Experimental results

Measurements on ZnSe (at 10600 nm) yield a refractive index of 2.39.
By experiment, one obtains for Rb3UF7 a refractive index of 1.438.
Measurements on BaCe(CO3)2F (at 589 nm, huanghoite, natural mineral, mixed rare earths, along c) yield a refractive index of 1.602.
By experiment, one obtains for LiAlSi2O6 (at 589 nm, β-spodumene, tetragonal, in the basal plane) a refractive index of 1.516.